TiGe2 (C54) by measurement -> unit cell a = 8.58 Å, b = 5.02 Å, c = 8.85 Å
Al2SiO4F2 (topaz, natural Brazil topaz, some OH may replace F) by measurement -> unit cell a = 4.64 Å, b = 8.78 Å, c = 8.38 Å
(Pb0.65Cu0.35)Sr2(Y0.7Ca0.3)Cu2O7.10 (ceramic, 1212, approximate, as-sintered, nearly independent of Ca content) by measurement -> unit cell a = 3.818 Å
BaCa2Al6Si9O30(H2O)2 (armenite) by measurement -> unit cell a = 13.874 Å, b = 18.66 Å, c = 10.698 Å
MgTe (P63mc, wurtzite) by measurement -> unit cell a = 4.52 Å, c = 7.33 Å
PaO2 (face-centred cubic) by measurement -> unit cell a = 5.505 Å
LuCo1.7Ga1.3 (P63/mmc, CeNi3 type) by measurement -> unit cell a = 5.062 Å, c = 16.07 Å
KCd13 (Fm-3c, NaZn13 type (D2_3)) by measurement -> unit cell a = 13.78 Å
LiFe0.97Al0.02PO4 (powder, olivine) by measurement -> unit cell a = 10.326 Å, b = 6.007 Å, c = 4.698 Å
CoSbS (P213, ullmannite type, high-pressure modification, 298 K) by measurement -> unit cell a = 5.844 Å
TiO2 (tetragonal) by measurement -> unit cell a = 4.593 Å
K5Y(MoO4)4 (α (trigonal, palmierite-related), true supercell) by measurement -> unit cell a = 10.453 Å, c = 41.04 Å
HfAl3 (I4/mmm, ZrAl3 type) by measurement -> unit cell a = 3.989 Å, c = 17.156 Å
TlErS2 (R-3m, alpha-NaFeO2 type) by measurement -> unit cell a = 4.02 Å, c = 22.47 Å
ZnO (hP4) by measurement -> unit cell a = 3.25 Å
Pb3(VO4)2 by measurement -> unit cell a = 7.525 Å, b = 6.109 Å, c = 9.325 Å
HfN0.74 (Fm-3m, B1 (NaCl)) by measurement -> unit cell a = 4.518 Å
Ca2AlSiO5.5 (perovskite, simple perovskite subcell, synthesised at 16 GPa) by measurement -> unit cell a = 3.706 Å
InNi3 (P63/mmc, Ni3Sn type) by measurement -> unit cell a = 5.32 Å, c = 4.24 Å
H2S (cP12) by measurement -> unit cell a = 5.78 Å
CrSb (hexagonal) by measurement -> unit cell a = 4.107 Å, c = 5.468 Å
CaCrF5 (CaCrF5 type) by measurement -> unit cell a = 9.005 Å, b = 6.472 Å, c = 7.533 Å
Co2NbGa (Fm-3m, Cu2MnAl type) by measurement -> unit cell a = 5.954 Å
CePd0.9Ga3.1 (I4/mmm, BaAl4 type) by measurement -> unit cell a = 4.301 Å, c = 10.524 Å
RbSeH (Fm-3m, beta (NaCl type), high-temperature phase) by measurement -> unit cell a = 7.16 Å
Ba(Lu0.5Nb0.5)O3 (Fm-3m, (NH4)3FeF6 type ordered perovskite) by measurement -> unit cell a = 8.364 Å
RhTe2 (Pa-3, C2) by measurement -> unit cell a = 6.442 Å
Rh2Si (δ-Ni2Si type) by measurement -> unit cell a = 5.408 Å, b = 3.93 Å, c = 7.383 Å
CeHTe (tetragonal) by measurement -> unit cell a = 4.45 Å, c = 9.1 Å
NH4I (Fm-3m, NaCl type (B1), above 255 K) by measurement -> unit cell a = 7.24 Å
Al8Cu4Nd (I4/mmm, Mn12Th type) by measurement -> unit cell a = 8.789 Å, c = 5.143 Å
La0.25Na0.25K0.5Fe2As2 (I4/mmm, ThCr2Si2 type) by measurement -> unit cell a = 3.85 Å, c = 13.21 Å